Laboratory data

- Sr0.75Ba0.25Nb2O6 (tetragonal, along c, 298 K): spontaneous polarisation (measured) 14 μC/cm²